When GaTlSiS4 (orthorhombic) is measured, the unit cell is a = 11.58 Å, b = 16.54 Å, c = 7.04 Å.